Experimental results

Q: What linear thermal expansion coefficient has been measured for Bi (along c, 293 to 533 K)?
A: 16.5 10⁻⁶/K.

Task: give the experimental result for NaCl.
Answer: linear thermal expansion coefficient 39.6 10⁻⁶/K

Task: give the experimental result for Mg (P63/mmc, hcp, along c, 288 to 308 K).
Answer: linear thermal expansion coefficient 27.1 10⁻⁶/K

Task: give the experimental result for Pb (heavily rounded value).
Answer: linear thermal expansion coefficient 30 10⁻⁶/K

Task: give the experimental result for UO2 (1273 K).
Answer: linear thermal expansion coefficient 10.1 10⁻⁶/K

Task: give the experimental result for S (α).
Answer: linear thermal expansion coefficient 64.1 10⁻⁶/K

Q: What linear thermal expansion coefficient has been measured for TaC (Fm-3m, B1, 273 to 373 K)?
A: 6.2 10⁻⁶/K.

Q: What linear thermal expansion coefficient has been measured for NH4H2PO4 (tetragonal paraelectric, along c, 293 K)?
A: 4.1 10⁻⁶/K.

Q: What linear thermal expansion coefficient has been measured for S (rhombic, 100 K)?
A: 42 10⁻⁶/K.

Task: give the experimental result for CeFe4Sb12 (p-type).
Answer: linear thermal expansion coefficient 7.5 10⁻⁶/K

Q: What linear thermal expansion coefficient has been measured for TiO2 (P42/mnm, rutile, along a, 298 K)?
A: 7.19 10⁻⁶/K.

Q: What linear thermal expansion coefficient has been measured for HfO2 (monoclinic, along a, 301 to 1371 K)?
A: 7.9 10⁻⁶/K.

Q: What linear thermal expansion coefficient has been measured for La2O3 (298 to 1053 K)?
A: 11.9 10⁻⁶/K.

Q: What linear thermal expansion coefficient has been measured for LaCu3Fe3.25Mn0.75O12 (cubic A-site ordered perovskite, negative expansion from intermetallic charge transfer, 300 to 340 K)?
A: -22 10⁻⁶/K.

Task: give the experimental result for Ge (200 K).
Answer: linear thermal expansion coefficient 4.82 10⁻⁶/K

Task: give the experimental result for Mn (polycrystal, gamma, 273 to 293 K).
Answer: linear thermal expansion coefficient 14.8 10⁻⁶/K

Task: give the experimental result for NaIO4 (I41/a, powder, scheelite, along c, 393 K).
Answer: linear thermal expansion coefficient 71.33 10⁻⁶/K

Task: give the experimental result for CaSO4(H2O)2 (gypsum, in (010) plane, perpendicular to principal axis III, along principal axis I, 298 K).
Answer: linear thermal expansion coefficient 28.64 10⁻⁶/K

Task: give the experimental result for SiC (ceramic, β, pressureless-sintered dense commercial ceramic, 298 to 1473 K).
Answer: linear thermal expansion coefficient 4.6 10⁻⁶/K

Task: give the experimental result for Ni (99.94% pure, mean over range, 473 to 573 K).
Answer: linear thermal expansion coefficient 15.4 10⁻⁶/K

Q: What linear thermal expansion coefficient has been measured for Ca (293 K)?
A: 22.1 10⁻⁶/K.

Q: What linear thermal expansion coefficient has been measured for Al2O3 (ceramic, 96% alumina ceramic)?
A: 7.1 10⁻⁶/K.

Task: give the experimental result for TiB2.
Answer: linear thermal expansion coefficient 9 10⁻⁶/K

Task: give the experimental result for C (Fd-3m, diamond, CVD diamond).
Answer: linear thermal expansion coefficient 2 10⁻⁶/K

Q: What linear thermal expansion coefficient has been measured for SiO2 (amorphous, fused silica, Corning 7940)?
A: 0.58 10⁻⁶/K.

Task: give the experimental result for Nd (α, dhcp, 297 K).
Answer: linear thermal expansion coefficient 9.6 10⁻⁶/K

Task: give the experimental result for NiSi (linear approximation over temperature, along b).
Answer: linear thermal expansion coefficient -43 10⁻⁶/K

Q: What linear thermal expansion coefficient has been measured for Ge33As12Se55 (amorphous)?
A: 12 10⁻⁶/K.

Task: give the experimental result for Sn (I41/amd, β (body-centered tetragonal), 300 K).
Answer: linear thermal expansion coefficient 23.5 10⁻⁶/K

Task: give the experimental result for SiC (beta, 293 K).
Answer: linear thermal expansion coefficient 3.26 10⁻⁶/K

Task: give the experimental result for Ca10(PO4)6(OH)2 (hydroxyapatite, precipitated, along c, 293 to 873 K).
Answer: linear thermal expansion coefficient 11.5 10⁻⁶/K

Q: What linear thermal expansion coefficient has been measured for GaAs?
A: 6.7 10⁻⁶/K.